Values from experiment

composition & method & density [g/cm³] \\
\hline
Bi2S3 (bismuthinite, native mineral, specific gravity) & experiment & 6.624 \\
NaNbO3 (lueshite) & experiment & 4.44 \\